Experimental results

formula	density (measured) [g/cm³]
(NH4)2SiF6 (P-3m1, bararite, observed)	2.1
Tl (291 K)	12
Fe6(PO4)4(OH)5(H2O)6 (beraunite)	3
BrCN (291 K)	2
TiBP2O7(OH)3 (tetragonal, calculated from X-ray cell)	2.9
Pb3Bi2S6 (lillianite, orthorhombic, calculated from the cell, synthetic, at 0.1 MPa)	7.1
Ce (pure, 298 K)	6.9
ZrMn2H3.46	6.1
TiB (orthorhombic, theoretical density)	4.6
CaAl2Si3O10(H2O)3 (scolecite)	2.3
CaCO3(H2O)6 (C2/c, X-ray density, 153 K)	1.8
KAlSi2O6 (I41/a, leucite (low-temperature form))	2.5
Ge2Bi2Te5 (trigonal, from X-ray cell, 293 K)	7.2
BaB2O4 (β)	3.8
RbSn2(PO4)3 (R-3, NASICON type, X-ray density, 298 K)	4.2
Pu (α, monoclinic)	20
Ba(Co0.33Ta0.67)O3 (perovskite-type)	7.9
Fe2SiO4 (Pnma, olivine)	4.3
HBO2 (P-43n, metaborite, calculated from X-ray cell)	2.5
CsPbBi3Se6 (α, orthorhombic, calculated from the cell)	7
CaMg(CO3)2 (dolomite, average for mineral)	2.8
OsCl3	5.3
Ca1.67Mn0.33(HSiO4)(OH) (Pbca, poldervaartite, X-ray density)	2.9
CaF2 (Fm-3m, fluorite, calculated from unit cell)	3.2